Values from experiment

According to lab measurements, LaC2 (cubic, KCN type, 1333 K) has a unit cell of a = 6.02 Å.
In the laboratory, KAl(SO4)2 (P321, steklite) shows a unit cell of a = 4.728 Å, c = 8.001 Å.
In the laboratory, Cu3SnS4 (kuramite, tetragonal) shows a unit cell of a = 5.445 Å, c = 10.75 Å.
According to lab measurements, NH4Pb2Br5 (K3_4) has a unit cell of a = 8.41 Å, c = 14.37 Å.
According to lab measurements, FeS2 (Pa-3, pyrite) has a unit cell of a = 5.415 Å.
In the laboratory, FeCo (Im-3m, A2, 298 K) shows a unit cell of a = 2.849 Å.
According to lab measurements, PdTe (P63/mmc, NiAs type) has a unit cell of a = 4.14 Å.
In the laboratory, Ga0.96Mn0.04As (film, as-grown MBE, As2/Ga flux ratio 2, with As antisites and Mn interstitials) shows a unit cell of a = 5.664 Å.
According to lab measurements, Ba4C60 (body-centred orthorhombic) has a unit cell of a = 11.61 Å, b = 11.235 Å, c = 10.883 Å.
In the laboratory, PbF2 (Fm-3m, β, fluorite, 298 K) shows a unit cell of a = 5.93 Å.
According to lab measurements, Cu2GeS3 (tetragonal) has a unit cell of a = 5.327 Å.
According to lab measurements, Ca(OH)2 (powder, hexagonal, phase in biochar gasified at 600 C) has a unit cell of a = 3.593 Å, c = 4.918 Å.
According to lab measurements, (H3O)Ce(SO4)2(H2O) has a unit cell of a = 9.359 Å, b = 9.926 Å, c = 8.444 Å.
According to lab measurements, Fe0.98Ca1.02SiO4 (olivine, 297 K) has a unit cell of a = 4.892 Å, b = 11.18 Å, c = 6.469 Å.
According to lab measurements, Na2Te4O9 (β) has a unit cell of a = 16.317 Å, b = 10.454 Å, c = 10.887 Å.
According to lab measurements, UAsS (P4/nmm, ZrSiS type) has a unit cell of a = 3.884 Å, c = 8.176 Å.
According to lab measurements, K2Al2Si6O16 (I4/m, hollandite type, high-pressure phase) has a unit cell of a = 9.36 Å, c = 2.74 Å.
In the laboratory, CaSO4(H2O)2 (gypsum, A2/a setting) shows a unit cell of a = 5.68 Å, b = 15.18 Å, c = 6.29 Å.
According to lab measurements, ZrO2 (Fm-3m, fluorite) has a unit cell of a = 5.07 Å.
In the laboratory, CdS (P63mc, wurtzite) shows a unit cell of a = 4.12 Å, c = 6.682 Å.
According to lab measurements, Sb2TeSe2 (R-3m, tetradymite type) has a unit cell of c = 29.503 Å.
In the laboratory, Mn (δ, body-centered cubic, high-temperature phase) shows a unit cell of a = 3.09 Å.
According to lab measurements, AuMn (tetragonal) has a unit cell of a = 3.287 Å, c = 3.126 Å.
In the laboratory, Pb4Sm6(SiO4)6(OH)2 (P63/m, apatite) shows a unit cell of a = 9.74 Å, c = 7.05 Å.
According to lab measurements, ZnSe (F-43m, zincblende (B3)) has a unit cell of a = 5.655 Å.
In the laboratory, HgPr (Pm-3m, CsCl type, 298 K) shows a unit cell of a = 3.799 Å.
In the laboratory, Sr(NH4)P3O9(H2O)4 shows a unit cell of a = 9.144 Å, b = 15.31 Å, c = 8.182 Å.
According to lab measurements, La0.94Y0.06B6 has a unit cell of a = 4.153 Å.
According to lab measurements, Rb2Pt(CN)4Br2 has a unit cell of a = 7.281 Å, b = 9.271 Å, c = 8.96 Å.
According to lab measurements, LaInO3 (orthorhombic, Pnma setting) has a unit cell of a = 5.94 Å, b = 8.216 Å, c = 5.723 Å.
According to lab measurements, CaFeSiO4 (kirschsteinite) has a unit cell of a = 4.88 Å, b = 11.17 Å, c = 6.45 Å.
According to lab measurements, Na2KC60 (Pa-3, sc) has a unit cell of a = 14.025 Å.